[experimental] Si (double acceptor, near Si-SiO2 interface, B-implanted and electron-irradiated, for divacancy): defect level below the conduction band = 0.25 eV
[experimental] Si (single acceptor, n-type, for NiH2): defect level below the conduction band = 0.54 eV
[experimental] GaN (deep acceptor, likely Fe on Ga site, HVPE-grown, for Fe): defect level below the conduction band = 0.58 eV
[experimental] Si (acceptor, -/0, substitutional, for Au): defect level below the conduction band = 0.55 eV
[experimental] Si (double donor, D0 to D+, for Se): defect level below the conduction band = 0.3 eV
[experimental] Ge (acceptor, approximate value, for dislocation): defect level below the conduction band = 0.15 eV
[experimental] Ge (shallow donor, ionisation energy, for As): defect level below the conduction band = 0.014 eV
[experimental] Ge (substitutional, donor (0/+), for P): defect level below the conduction band = 0.01 eV
[experimental] Si (acceptor, (-/0) transition, at Si(111)-SiO2 interface, for dangling bond (P_b center)): defect level below the conduction band = 0.3 eV
[experimental] Si ((-/0) transition, at Si(111)-SiO2 interface, for Pb centre (Si dangling bond)): defect level below the conduction band = 0.3 eV
[experimental] AlN (donor, two-electron DX level, approximate, for Si): defect level below the conduction band = 0.14 eV
[experimental] Si (acceptor, upper divacancy level, gamma-irradiated n-type, for divacancy): defect level below the conduction band = 0.21 eV